Laboratory data

Task: give the experimental result for Fe3C.
Answer: Vickers hardness 1000 kgf/mm²

Q: What Vickers hardness has been measured for TaN?
A: 1110 kgf/mm².

Q: What Vickers hardness has been measured for Mg17Al12 (second-phase crystals in Mg alloy, 423 K)?
A: 168 kgf/mm².

Task: give the experimental result for W40Re40B20 (amorphous).
Answer: Vickers hardness 2400 kgf/mm²